Laboratory data

| composition | density [g/cm³], measured |
|---|---|
| Ta2GaC | 13.01 |
| Ba3MgTa2O9 (perovskite, theoretical density from lattice constants) | 7.637 |
| Nb3P | 7.875 |
| Cr (specific gravity 60/60 F, 289 K) | 7.1 |
| CsI (initial density of shock-compression sample) | 4.51 |
| CaSO4 (anhydrite, 298 K) | 2.978 |
| NdB6 | 4.95 |
| Pb6Sb6S14(S3) (moeloite, orthorhombic, calculated from X-ray cell) | 5.86 |
| Cd4SiSe6 (α, monoclinic, X-ray density) | 5.571 |
| HfSe2 | 7.46 |
| SiC (ceramic, hot-pressed, zero porosity) | 3.2 |
| Na2TeO4 (Pbcn, orthorhombic) | 4.28 |
| Bi | 9.88 |
| H2O (I41/amd, ice VIII, 110 K) | 1.5 |
| CuSeO3(H2O)2 (P212121, chalcomenite) | 3.31 |
| Be3Al2Si6O18 (beryl, from specific gravity) | 2.72 |
| Sn (polycrystal, tube) | 7.27 |
| Mn | 7.6 |
| Cu2ZnSnS4 (I-4, kesterite, X-ray density from cell and atomic weights, approximate) | 4.6 |
| GeO2 (α, tetragonal, 293 K) | 6.239 |
| Cu3As (domeykite, 294 K) | 8.05 |
| In2Te3 (F-43m, sphalerite, high-temperature) | 5.8 |
| TiCl2 (P-3m1, powder, CdI2 type, high-temperature modification) | 3.15 |
| Ca4Al2Fe2O10 (printed as relative density) | 3.77 |
| SrGeOSe2 (orthorhombic, calculated from X-ray cell) | 4.6 |
| FeO(OH) (goethite (α)) | 4.28 |
| Au (fcc, 293 K) | 19.3 |
| Nd (dhcp, 298 K) | 7.004 |
| AgCl (160 K) | 5.652 |
| Rb2S (Fm-3m, fluorite) | 2.99 |
| Ba5Ga2SiO4S6 (monoclinic) | 4.327 |
| KCl | 1.9865 |